- FeSn2 (I4/mcm, Fe2B type): unit cell (experimental) a = 6.513 Å, c = 5.295 Å
- Pu (I4/mmm, δ′, In type, above 463 C): unit cell (experimental) a = 3.326 Å, c = 4.463 Å
- CuAl2 (I4/mcm, CuAl2 type (tI12)): unit cell (experimental) a = 6.063 Å, c = 4.872 Å
- Y1.5Pr1.5Si1.75Se7 (hexagonal): unit cell (experimental) a = 10.482 Å, c = 5.968 Å
- Li3AmO4 (tetragonal): unit cell (experimental) a = 4.459 Å, c = 8.355 Å
- Na2SO4 (P-3m1): unit cell (experimental) a = 5.39 Å, c = 7.27 Å
- (UO2)2(SO4)2(H2O)5 (shumwayite): unit cell (experimental) a = 6.747 Å, b = 12.503 Å, c = 16.903 Å
- Ca4Mn3O10 (Ruddlesden-Popper n = 3): unit cell (experimental) a = 5.265 Å, b = 5.261 Å, c = 26.817 Å
- BaCr6Fe6O19 (P63/mmc, magnetoplumbite): unit cell (experimental) a = 5.844 Å, c = 22.81 Å
- InAs (F-43m, sphalerite, 298 K): unit cell (experimental) a = 6.058 Å
- CaZn5 (P6/mmm, D2d): unit cell (experimental) a = 5.371 Å
- CaBPO5 (trigonal): unit cell (experimental) c = 6.612 Å
- PdSi (MnP type (B31), Pbnm setting): unit cell (experimental) a = 6.133 Å, b = 5.599 Å, c = 3.381 Å
- Ni12P5 (I4/m, LT, Ni12P5 type, annealed at 850 C): unit cell (experimental) c = 5.072 Å
- SrCeO3 (orthorhombic perovskite, source notes 1250-1650 C): unit cell (experimental) a = 6.011 Å, b = 8.588 Å, c = 6.156 Å
- YBa1.5La0.5Cu2.5Ni0.5O7.25 (powder, orthorhombic): unit cell (experimental) a = 3.837 Å, b = 3.879 Å, c = 11.642 Å
- Ag8SnSe6 (orthorhombic): unit cell (experimental) a = 7.917 Å
- Cu (fcc, 298 K): unit cell (experimental) a = 3.61 Å
- Tb0.6Gd0.4Al2: unit cell (experimental) a = 7.88 Å
- ZrSe3 (ZrSe3 type): unit cell (experimental) a = 5.411 Å, b = 3.749 Å, c = 9.444 Å
- NH4Hg(SCN)3 (monoclinic): unit cell (experimental) a = 11.185 Å, b = 4.08 Å, c = 10.935 Å
- ZnS (F-43m, sphalerite): unit cell (experimental) a = 5.417 Å
- PbTiO3 (tetragonal, 298 K): unit cell (experimental) a = 3.9 Å, c = 4.142 Å
- NiTa2O6 (P42/mnm, trirutile): unit cell (experimental) a = 4.722 Å, c = 9.15 Å
- CuSn (P63/mmc, NiAs type): unit cell (experimental) a = 4.19 Å, c = 5.086 Å
- ZrS3: unit cell (experimental) b = 3.62 Å, c = 8.98 Å
- Cs2NaTbCl6 (Fm-3m, elpasolite (cubic K2NaAlF6 type)): unit cell (experimental) a = 10.767 Å
- Nb2Al (P42nm, sigma phase): unit cell (experimental) a = 9.943 Å, c = 5.186 Å
- U2PdPt (Fd-3m, NaTl type): unit cell (experimental) a = 6.648 Å
- Au3Al (cubic): unit cell (experimental) a = 6.924 Å
- Mn0.54Ga0.46 (P4/mmm, film, L1_0, on Cr (001)): unit cell (experimental) a = 3.9 Å, c = 3.6 Å
- CeFe3CoSb12 (Im-3, polycrystal, 4.4e+21 carriers per cm³, filled skutterudite, 298 K): unit cell (experimental) a = 9.114 Å